Values from experiment

composition	density (experimental) [g/cm³]
GaN	6.1
Ag2SO4 (α, 302.4 K)	5.5
ZnPS3 (monoclinic, calculated from lattice parameters)	3.2
CsI	4.5
MnSn(OH)6 (Pn-3m, wickmanite, X-ray density)	3.8
Pd0.473Cu0.527	11
Cu2HgGeTe4 (I-42m, stannite, 300 K)	6.8
Cu (polycrystal, oxygen-free copper, 99.9%, typical wrought, 293 K)	8.9
KH4F5 (I41/a, scheelite type, X-ray density)	1.7
HfNi0.36S2 (C2/m)	6.5
KCaCl3 (chlorocalcite)	2.2
SrFe12O19 (P63/mmc, magnetoplumbite (M-type), theoretical (full) density of single crystal)	5.1
Ca3Al2(SiO4)3 (Ia-3d, grossular garnet, 1000 K)	3.5
FeSO4(H2O)7 (291 K)	1.9
Pt0.826Rh0.174	20
Ni (varies ±0.03 with mechanical working)	8.8
Ag8GeS6 (argyrodite, natural mineral, Bolivia)	6.3
Mn (specific gravity of solid metal)	7.3
Cu5FeS4 (high-bornite, cubic, natural specimen, 513 K)	5
KCl (Fm-3m, NaCl structure, at very low temperature)	2
PbO (powder)	9.2
C (amorphous, film, ta-C, 80-88% sp3, hydrogen-free)	3.1
Tb3Ge1.43Se7 (hexagonal, calculated from X-ray cell)	6.8
KAlSi3O8 (C2/m, orthoclase)	2.6
Cr3Ge (Pm-3n, cubic)	7.3
Cu3AsS4 (luzonite)	4.5
Al2Te3	4.5
FeO(OH) (Pnma, goethite, specific gravity of mineral)	4.4
MgSO4(H2O)7 (epsom salt)	1.7
UO3	7.3
MnGaF5 (β, orthorhombic, 297 K)	4.1
Mg1.87Fe0.13SiO4 (Pnma, forsterite, X-ray density, 293 K)	3.3